composition	formation enthalpy (lab-measured) [kJ/mol]
MgCO3 (R-3c, magnesite, 298.15 K)	-1110
NiS (NiAs type, 298 K)	-93
TaF5 (monoclinic, 298 K)	-1900
CaO (298 K)	-634
TbN (Fm-3m, rock salt)	-332
P (red, 298.15 K)	-18
MnF4 (298 K)	-1110
As (yellow, 298 K)	15
CsAlH4 (298 K)	-165
Nb5Si3 (298 K)	-486
Ca2Al2SiO7 (gehlenite, 298 K)	-3990
K2S2O8	-1920
V6Si5 (298 K)	-542
LiAlSi2O6 (α-spodumene, 298 K)	-3050
GeO (anhydrous black form)	-249
ThB4 (tetragonal, 298 K)	-218
TlCl3 (CrCl3 type)	-315
Ag8Tl2Te5 (298 K)	-253
Cr5Si3 (298 K)	-280
CdO (298 K)	-259
Na2B6O10	-4580
AlBr3 (298 K)	-512
MgTiO3	-1580
PbO2	-278